Reported measurements

- TiO2 (Pbca, brookite): band gap (measured) 3.13 eV